Reported measurements

| composition | zone-centre TO phonon [cm⁻¹], measured |
|---|---|
| NiO (black NiO, 298 K) | 440 |
| LiH (6Li isotope) | 592 |
| AgCl (Fm-3m, rock-salt) | 101 |
| AlAs (300 K) | 362 |
| LiF (film, frequency of maximum absorption) | 307 |
| RbI | 77 |
| Si (110 K) | 521 |
| KI (strongest Lorentz oscillator of two-oscillator fit, 80 K) | 110 |
| BaF2 (approximate, from reflectivity edge of substrate, 4.2 K) | 190 |
| InP | 303.9 |
| NaCl | 163 |
| RbI | 74 |
| Si (film, approximate; 50 nm excimer-laser-crystallised polycrystalline film on silica glass, 298 K) | 515 |
| NaBr (table mostly at 300 K) | 133 |
| ZnTe (300 K) | 177 |
| C (Fd-3m, film, diamond, phosphorus-doped CVD films) | 1332 |
| KI (Fm-3m, NaCl structure) | 100.8 |
| ZnO (P63mc, powder, wurtzite, E1, combustion powder calcined at 1200 C) | 410 |
| C (diamond) | 1332.5 |
| KCl | 143.3 |
| CuCl (40 K) | 158 |
| Ge (approximate value) | 300 |
| MgO (film, polycrystalline film, 85-95 nm, on Al) | 400 |
| InN (wurtzite) | 478 |
| RbCl (low temperature) | 126 |
| InN (P63mc, wurtzite, E1) | 472 |
| GaN (P63mc, film, wurtzite, A1, approximate) | 530 |
| LiH (natural Li) | 588 |
| PbSe (1e+17 carriers per cm³, bulk n-type, oscillator fit, 298 K) | 39 |
| In0.75Ga0.25As (F-43m, polycrystal, zincblende, InAs-type mode, 298 K) | 222 |
| AlN | 666.7 |
| KBr | 114 |